Researchers measured SmBa2Cu3O7 (ceramic, zero resistance, oxygen content given only as O(9-y)) and found that its superconducting temperature is 86 K.
Researchers measured OsW3 (approximate value) and found that its superconducting temperature is 3 K.
When PbMo6Se8 (Chevrel) is measured, the superconducting temperature is 3.6 K.
Researchers measured YBa2Cu4O8 (film, onset, sol-gel film on MgO, heated at 800 C) and found that its superconducting temperature is 75 K.
When Si (cubic, heavily boron-doped, above solubility limit) is measured, the superconducting temperature is 0.35 K.
Researchers measured V3Si and found that its superconducting temperature is 17.5 K.
Researchers measured Ru (P63/mmc, hcp) and found that its superconducting temperature is 0.493 K.
When URhGe (polycrystal) is measured, the superconducting temperature is 0.3 K.
Researchers measured HoBa2Cu3O7 (oxygen content approximate) and found that its superconducting temperature is 93 K.
When YBa2Cu3O7 (approximate; oxygen content 7-delta) is measured, the superconducting temperature is 90 K.
Researchers measured YBa2Cu3O7 (Pmmm, maximum value) and found that its superconducting temperature is 93 K.
When Sn (zero magnetic field) is measured, the superconducting temperature is 3.74 K.
When CdCNi3 (cubic anti-perovskite, approximate) is measured, the superconducting temperature is 3 K.
Researchers measured Bi2Sr2CaCu2O8 (Bi-2212) and found that its superconducting temperature is 84 K.
Researchers measured Rb3C60 and found that its superconducting temperature is 28.6 K.
Researchers measured LaRu3Si2 (LaRu3Si2 type, hexagonal) and found that its superconducting temperature is 7 K.
Researchers measured Ca3Ge13Rh4 (cP40) and found that its superconducting temperature is 2.1 K.
Researchers measured CeIrIn5 (P4/mmm, HoCoGa5 type, bulk transition) and found that its superconducting temperature is 0.4 K.
Researchers measured PbGa0.4Re0.4Mo6S8 (R-3, Chevrel phase) and found that its superconducting temperature is 14.4 K.
Researchers measured Cu2Ba2Ca3Cu4O12 and found that its superconducting temperature is 113 K.
When Ti0.10Nb0.90 (nominal composition) is measured, the superconducting temperature is 9.61 K.
When YBa2Cu3O7 (onset at 96 K, oxygen content not determined) is measured, the superconducting temperature is 90 K.
Researchers measured HoMo6Se8 (polycrystal) and found that its superconducting temperature is 5.5 K.
When Mo0.105Re0.105Ru0.527Rh0.105Ti0.158 (hcp) is measured, the superconducting temperature is 2.2 K.
When RuW is measured, the superconducting temperature is 7.5 K.
Researchers measured Rb2KC60 (fcc fulleride) and found that its superconducting temperature is 24 K.
When Bi (film, approximate value) is measured, the superconducting temperature is 6 K.
When YBa2Cu3O6.9 (oxygen content approximate, broad magnetic transition about 15 K wide) is measured, the superconducting temperature is 90 K.
Researchers measured NiU6 (I4/mcm, D2_c) and found that its superconducting temperature is 0.41 K.
When Nb80Si16B4 (amorphous, melt-quenched amorphous alloy) is measured, the superconducting temperature is 4.7 K.
When Ta (film, β, tetragonal, sputtered film at 4 to 5 kV) is measured, the superconducting temperature is 0.5 K.
When YBa2Cu3O7 (ceramic, orthorhombic, onset of transition; oxygen-deficient O(7-x), x not stated; microwave synthesised) is measured, the superconducting temperature is 96.5 K.